Reported measurements

compound & method & Pockels coefficient [pm/V] \\
\hline
Bi12TiO20 (at 510 nm, r41, unclamped) & experiment & 5.17 \\
CdTe (298 K) & experiment & 6.8 \\
CuCl (at 633 nm, r41, unclamped) & experiment & 3.6 \\
LiNbO3 (at 633 nm, trigonal 3m, r33, clamped (high frequency)) & experiment & 30.8 \\
ZnSe (at 10600 nm, cubic (-43m), r41) & experiment & 2.2 \\
LiNbO3 (at 633 nm, r13, clamped) & experiment & 8.6 \\
GaAs (r41, 298 K) & experiment & 1.6 \\
NH4H2PO4 (r63, unclamped (constant stress)) & experiment & 8.5 \\
LiTaO3 (at 633 nm, trigonal 3m, r33, clamped (high frequency)) & experiment & 35.8 \\
Pb0.92La0.08(Zr0.65Ti0.35)0.98O3 (film, effective rc = r33-(n13/n33)^3 r13, (101)-oriented film on SrTiO3) & experiment & 44 \\
KH2PO4 (at 546 nm, r63, clamped) & experiment & 9.5 \\
ZnTe (at 630 nm, cubic, -43m, r41, clamped) & experiment & 4.3 \\
Sr0.75Ba0.25Nb2O6 (tungsten bronze, r42) & experiment & 42 \\
K0.48Na0.48Li0.04Nb0.96Bi0.04O3 (ceramic, effective linear coefficient r_c, poled, hot-pressed, 298 K) & experiment & 133 \\
KH2PO4 (at 633 nm, r63, unclamped) & experiment & 9.4 \\
GaAs (at 900 nm, r14) & experiment & 1.2 \\
RbTiOPO4 (at 1064 nm, r13, unclamped) & experiment & 9.7 \\
KH2PO4 (r63) & experiment & -10.6 \\
Ba0.25Sr0.75Nb2O6 (at 633 nm, effective rc, unclamped) & experiment & 1410 \\
Ba2NaNb5O15 (at 633 nm, r51, unclamped) & experiment & 90 \\
CsH2AsO4 (tetragonal, r41, unclamped (low frequency)) & experiment & 14.8 \\
KTiOAsO4 (r33) & experiment & 40 \\
K3Li2Nb5O15 (at 633 nm, tetragonal, r13, unclamped) & experiment & 8.9 \\
LiNbO3 (at 632.8 nm, r51, unclamped, congruent Li/Nb=0.972) & experiment & 34 \\
BaTiO3 (P4mm, tetragonal perovskite, r51, unclamped) & experiment & 1640 \\
BaB2O4 (at 514.5 nm, β, r22, unclamped, 296 K) & experiment & 2.5 \\
CdS (at 633 nm, r13, clamped) & experiment & 1.1 \\
RbH2PO4 (at 550 nm, r63, unclamped (DC voltage)) & experiment & 15.5 \\
LiNbO3 (at 632.8 nm, r51, clamped, congruent Li/Nb=0.972) & experiment & 18.1 \\
Ba2NaNb5O15 (at 633 nm, r13, unclamped) & experiment & 15 \\
GaAs (at 1150 nm, r41, unclamped, Cr-doped, strongly intensity dependent) & experiment & 1.43 \\
CdTe (at 23350 nm, zincblende, r41, unclamped) & experiment & 5.5 \\